Laboratory data

When Fe3(PO4)2(H2O)8 (at 589 nm, vivianite, gamma minus alpha; increases as crystal turns blue by oxidation) is measured, the birefringence is 0.047.

Researchers measured NaAl(AsO4)F (at 589 nm, durangite, approximate) and found that its birefringence is 0.05.

Researchers measured LiNbO3 (negative, visible and near infrared) and found that its birefringence is 0.08.

When RbTiOPO4 (at 1064 nm, nz - nx, 298 K) is measured, the birefringence is 0.088.

When CaCO3 (R-3c, at 589 nm, calcite) is measured, the birefringence is 0.17.

Researchers measured Al2SiO5 (at 589 nm, fibrolite (sillimanite)) and found that its birefringence is 0.019.

Researchers measured BaTiS3 (P63cm, hexagonal, maximum value) and found that its birefringence is 0.76.

Researchers measured Pb0.98La0.02(Zr0.65Ti0.35)0.995O3 (ceramic, at 632.8 nm, effective value, poled ceramic at saturation remanence, 298 K) and found that its birefringence is 0.012.

When Tl2Fe(SO4)2(H2O)6 (at 589 nm, monoclinic Tutton's salt) is measured, the birefringence is 0.023.

Researchers measured CaCO3 (at 589 nm, aragonite) and found that its birefringence is 0.16.

Researchers measured Ca2B6O11(H2O)13 (at 589 nm, inyoite) and found that its birefringence is 0.025.

When Al2O3 (R-3c, at 1.9986e+06 nm, sapphire, at 150 GHz) is measured, the birefringence is 0.34.

When KMg3AlSi3O10(OH)2 (phlogopite) is measured, the birefringence is 0.044.

When CaMgSi2O6 (at 589 nm, diopside) is measured, the birefringence is 0.03.

When BeAlSiO4(OH) (at 589 nm, euclase) is measured, the birefringence is 0.022.

Researchers measured CaSiO3 (at 589 nm, wollastonite (triclinic), n_gamma - n_alpha, biaxial) and found that its birefringence is 0.014.